Measured properties

formula, source, transition pressure [GPa]
"InAs (F-43m, zincblende, to NaCl structure)", lab-measured, 7.6
"Cd3As2 (tetragonal, to monoclinic)", lab-measured, 2.57
"LaFeO3 (Pnma, Pbnm perovskite, to Ibmm, second-order)", lab-measured, 21.1
"Sn (I4/mmm, tI2 (Pa type), to bcc (cI2, W type), 298 K)", lab-measured, 45
"CaSiO3 (Ca2SiO4 larnite + CaSi2O5 titanite assemblage, to perovskite, from two-phase assemblage of CaSiO3 bulk composition, 1873 K)", lab-measured, 14.6
"Er (hR24-Pr, to mC4-Ce type, 298 K)", lab-measured, 118
"PdF2 (P42/mnm, rutile, to CaF2 type, coordination 6 to 8)", lab-measured, 6
"CdS (P63mc, wurtzite, to rocksalt, under uniaxial shock compression along c, along c)", lab-measured, 3.25
"Fe0.25Mn0.25Cd0.25In0.17PSe3 (R-3, to quasi-isostructural collapsed phase, nominal composition)", lab-measured, 28
"GaPO4 (trigonal (quartz form), to amorphous, approximate)", lab-measured, 9
"LiBH4 (Pnma, orthorhombic Pnma (phase I), to high-pressure phase II)", lab-measured, 1.2
"H2O (ice III, to ice V, at triple point with liquid, 256.164 K)", lab-measured, 0.3501
"Sc (from an unidentified high-pressure phase to hP6-Sc, 298 K)", lab-measured, 240
"GaN (P63mc, wurtzite, to rock-salt (NaCl), on loading)", lab-measured, 52.2
"HgBr2 (between modifications II and III, 323 K)", lab-measured, 2.2555
"NH4HSO4 (III, to phase IV, 450 K)", lab-measured, 0.5541
"CoI2 (insulator to metal, electronic transition)", lab-measured, 10
MnO (metallization), lab-measured, 110
"Si (Imma, Si-XI orthorhombic, to simple hexagonal (Si-V))", lab-measured, 15.3
"Ba (P63/mmc, hcp (Ba-II), to incommensurate host/guest tI10.8 (Ba-IV), 298 K)", lab-measured, 12.6
"Li2IrO3 (C2/m, α, to dimerized triclinic P-1)", lab-measured, 3.8
"Cs (Cs IV (tetragonal), to orthorhombic Cs V (Cmca))", lab-measured, 10
"CuZn (bcc, to trigonal modulated structure, on compression)", lab-measured, 41
"P (rhombohedral, to simple cubic, approximate)", lab-measured, 10
"YSe (Fm-3m, NaCl type, to CsCl type (coordination 6 to 8))", lab-measured, 36
"KCl (Fm-3m, NaCl type, to CsCl type, shock compression, along [111])", lab-measured, 2.1
"Si (P63/mmc, Si-VII, hcp, to Si-X (fcc))", lab-measured, 79
"GaAs (F-43m, zincblende, to Cmcm, on pressure increase, 298 K)", lab-measured, 17
"Ge (I41/amd, β-Sn, to orthorhombic Imma, approximate)", lab-measured, 75
"GaN (P63mc, wurtzite, to rock-salt, on uploading)", lab-measured, 47
"Se (trigonal, to metallic state)", lab-measured, 23
NaFeAs (to isostructural phase), lab-measured, 3